Laboratory data

- Nb (at melting point): mean surface energy (experimental) 2.3 J/m²
- Sn: mean surface energy (experimental) 0.69 J/m²
- Cd (563 to 573 K): mean surface energy (experimental) 0.68 J/m²
- Cu0.706Zn0.294 (composition converted from 30 wt% Zn, 1123 K): mean surface energy (experimental) 1.8 J/m²